compound & method & band gap [eV] \\
\hline
InSb (direct, extrapolated to 0 K, electrical, 0 K) & experiment & 0.2 \\
MoSe2 (2H, indirect, bulk) & experiment & 1.1 \\
HgS (red form) & experiment & 2.1 \\
CsCdSmSe3 ((010) face, orthorhombic) & experiment & 2.47 \\
Fe2O3 (γ, spinel type) & experiment & 2.2 \\
WSe2 (layer-type) & experiment & 1.2 \\
AlSb (indirect (Δ), 300 K) & experiment & 1.62 \\
GaAs0.55P0.45 (approximate, at direct-indirect crossover, 298 K) & experiment & 1.99 \\